Experimental results

Experiments find that KY(WO4)2 (along b, 202 K) has a thermal conductivity of 3.6 W/(m K).
Experiments find that KH2PO4 (along a, 347 K) has a thermal conductivity of 1.76 W/(m K).
Experiments find that ZnCr2Se4 (Fd-3m, polycrystal, spinel, hot-pressed, over 90% dense, 298 K) has a thermal conductivity of 3.1 W/(m K).
Experiment gives PbS (Fm-3m, halite, 300 K) a thermal conductivity of 2.3 W/(m K).
Experiment gives Nd (hexagonal, 298 K) a thermal conductivity of 16.5 W/(m K).
Experiments find that Be (473 K) has a thermal conductivity of 150 W/(m K).
Experiment gives C (diamond, type II, insulating, 400 K) a thermal conductivity of 1540 W/(m K).
Experiment gives Pt (373 K) a thermal conductivity of 69.5 W/(m K).
Experiments find that Ag (film, electrodeposited coating, approximate) has a thermal conductivity of 427 W/(m K).
Experiment gives Al2SiO5 (kyanite, 295 K) a thermal conductivity of 14.18 W/(m K).
Experiment gives CaSO4 (273 K) a thermal conductivity of 5.2 W/(m K).
Experiment gives ThO2 (300 K) a thermal conductivity of 13 W/(m K).
Experiments find that Si3N4 (amorphous, 300 K) has a thermal conductivity of 0.96 W/(m K).
Experiment gives SiO2 (amorphous, silica glass, 280 to 373 K) a thermal conductivity of 1.34 W/(m K).
Experiments find that Sr (150 K) has a thermal conductivity of 45 W/(m K).
Experiments find that InP has a thermal conductivity of 66 W/(m K).
Experiment gives GaP a thermal conductivity of 79 W/(m K).
Experiment gives (Y0.2Nd0.2Sm0.2Eu0.2Yb0.2)4Al2O9 (ceramic, monoclinic, spark plasma sintered, 298 K) a thermal conductivity of 1.5 W/(m K).
Experiments find that Pb0.97Ga0.03Te (lattice part, electronic part subtracted, 723 K) has a thermal conductivity of 0.75 W/(m K).
Experiments find that UN (sample density 14.02 g/cm3, minor C and O, 473 K) has a thermal conductivity of 16 W/(m K).
Experiment gives W (100 K) a thermal conductivity of 208 W/(m K).
Experiments find that MnSi (293 K) has a thermal conductivity of 10 W/(m K).
Experiments find that MoSi2 (I4/mmm, C11b) has a thermal conductivity of 58.9 W/(m K).
Experiment gives AgCl (295 K) a thermal conductivity of 1.15 W/(m K).
Experiment gives Ag6.5Sb6.5Ge37Te50 (rhombohedral, 300 K) a thermal conductivity of 1.6 W/(m K).
Experiments find that Y2O3 (Ia-3, bixbyite, 92 K) has a thermal conductivity of 52 W/(m K).
Experiments find that Cs (Im-3m, bcc, 298 K) has a thermal conductivity of 36 W/(m K).
Experiment gives Si (polycrystal) a thermal conductivity of 24 W/(m K).
Experiment gives Bi0.5Sb1.5Te3 (p-type, 300 K) a thermal conductivity of 1.3 W/(m K).
Experiments find that Cs (solid at melting point, 302 K) has a thermal conductivity of 35.9 W/(m K).
Experiment gives NaF (polycrystal, pressed at 8000 atm, 273 K) a thermal conductivity of 10.5 W/(m K).
Experiments find that Fe (77 K) has a thermal conductivity of 218 W/(m K).